{"formula": "K0.95Li0.05Ta0.50Nb0.50O3 (cooling run, unpoled)", "source": "experimental", "ferroelectric Curie temperature [K]": 357}
{"formula": "Sn2P2S6 (second-order transition, 2/m to m)", "source": "experimental", "ferroelectric Curie temperature [K]": 337}
{"formula": "Pb3Fe2WO9 (perovskite, temperature of permittivity maximum)", "source": "experimental", "ferroelectric Curie temperature [K]": 190}
{"formula": "RbH3(SeO3)2 (approximate; orthorhombic to monoclinic, polar along b)", "source": "experimental", "ferroelectric Curie temperature [K]": 153}
{"formula": "Zn0.9Li0.1O (film, nominal composition)", "source": "experimental", "ferroelectric Curie temperature [K]": 334}
{"formula": "SbSI", "source": "experimental", "ferroelectric Curie temperature [K]": 293}
{"formula": "GeTe (R3m, α, rhombohedral)", "source": "experimental", "ferroelectric Curie temperature [K]": 700}
{"formula": "Sn2P2Se6 (first-order lock-in transition from incommensurate phase)", "source": "experimental", "ferroelectric Curie temperature [K]": 193}
{"formula": "PbCuSO4(OH)2 (approximate; coincides with magnetic transition; polarisation along a')", "source": "experimental", "ferroelectric Curie temperature [K]": 2.8}
{"formula": "YMn2O5 (Pbam, improper, at commensurate magnetic transition)", "source": "experimental", "ferroelectric Curie temperature [K]": 40}
{"formula": "CaBi2Ta2O9", "source": "experimental", "ferroelectric Curie temperature [K]": 1206}
{"formula": "SrBi2Ta2O9 (lambda-transition maximum)", "source": "experimental", "ferroelectric Curie temperature [K]": 570}
{"formula": "Ba0.9Sr0.1Ti2O5 (polycrystal, arc-melted, at 100 kHz)", "source": "experimental", "ferroelectric Curie temperature [K]": 703}
{"formula": "SnTe (depends on hole concentration)", "source": "experimental", "ferroelectric Curie temperature [K]": 145}
{"formula": "Bi4Ti3O12 (layered)", "source": "experimental", "ferroelectric Curie temperature [K]": 948}
{"formula": "NaNH4SeO4(H2O)2 (second-order transition)", "source": "experimental", "ferroelectric Curie temperature [K]": 180}